[lab-measured] Lu2CaMg2Si3O12 (Ia-3d, garnet): unit cell = a = 11.98 Å
[lab-measured] TeI (β): unit cell = a = 15.38 Å, b = 4.18 Å, c = 12 Å
[lab-measured] Ge12Sb2Te15 (trigonal): unit cell = c = 10.36 Å
[lab-measured] Pu0.7Ca0.3PO4 (powder, monazite, composition inferred from cell parameters, 298 K): unit cell = a = 6.67 Å, b = 6.87 Å, c = 6.36 Å
[lab-measured] NbO2 (I41/a, distorted rutile, tetragonal): unit cell = a = 13.66 Å, c = 5.96 Å
[lab-measured] LaNi4Al (P6/mmm, CaCu5 type): unit cell = a = 5.06 Å, c = 4.07 Å
[lab-measured] SrThF6 (P-3c1, LaF3 type): unit cell = a = 7.16 Å, c = 7.32 Å
[lab-measured] Ca4Al2Fe2O10 (brownmillerite): unit cell = a = 5.58 Å
[lab-measured] Cs2S5(H2O) (triclinic): unit cell = a = 6.97 Å, b = 7.87 Å, c = 10.41 Å
[lab-measured] SmFe0.7Ni0.3O3 (powder, orthorhombic perovskite, trace NiO impurity): unit cell = a = 5.57 Å, b = 7.66 Å, c = 5.38 Å
[lab-measured] Cu2BaSnSe2S2: unit cell = a = 6.51 Å, c = 16.2 Å
[lab-measured] Pt4Ga (monoclinic): unit cell = a = 7.74 Å, b = 7.74 Å, c = 7.79 Å
[lab-measured] TlNO3 (orthorhombic): unit cell = a = 6.29 Å, b = 12.31 Å, c = 8 Å
[lab-measured] Al2Er (Fd-3m, MgCu2 type): unit cell = a = 7.8 Å
[lab-measured] CuLa3GeSe7 (hexagonal): unit cell = c = 6.14 Å
[lab-measured] SiO2 (Fd-3m, β-cristobalite, 814 K): unit cell = a = 7.14 Å
[lab-measured] Pb2Bi2Te2S3 (saddlebackite, hexagonal): unit cell = a = 4.23 Å, c = 33.43 Å
[lab-measured] (NH4)2Mg(SO4)2(H2O)6 (Tutton salt): unit cell = a = 9.38 Å, b = 12.67 Å, c = 6.22 Å
[lab-measured] Ti (α, hP2, 298 K): unit cell = a = 2.95 Å, c = 4.68 Å
[lab-measured] LiAl (Fd-3m, NaTl type, 300 K): unit cell = a = 6.37 Å
[lab-measured] Fe4Sc2H5 (P63/mmc, MgNi2 type): unit cell = a = 5.18 Å, c = 16.67 Å
[lab-measured] LaB6 (Pm-3m, CaB6 type (D21)): unit cell = a = 4.16 Å
[lab-measured] BaSnO3 (cubic): unit cell = a = 4.12 Å
[lab-measured] CdBiSe2Br (orthorhombic): unit cell = a = 10.03 Å, b = 4.12 Å, c = 13.14 Å
[lab-measured] TbH3 (hexagonal, metal-sublattice pseudo-cell, H/M 2.9-3.0): unit cell = a = 3.7 Å
[lab-measured] Sc (P63/mmc, close-packed hexagonal): unit cell = a = 3.31 Å, c = 5.27 Å
[lab-measured] SmCrO3 (perovskite, cubic or pseudocubic perovskite cell): unit cell = a = 3.81 Å
[lab-measured] YBa2(Cu0.91Fe0.09)3O6.1 (tetragonal, quenched from 800 C, nonsuperconducting): unit cell = a = 3.87 Å, c = 11.7 Å
[lab-measured] U2(BO4)(PO4) (synthesized at high pressure (12.5 GPa)): unit cell = a = 8.55 Å, b = 7.75 Å, c = 8.16 Å
[lab-measured] TiC0.44 (fcc): unit cell = a = 4.31 Å
[lab-measured] Cu2BaSnS4 (trigonal): unit cell = a = 6.35 Å
[lab-measured] C (graphite 3R): unit cell = a = 2.46 Å, c = 10.04 Å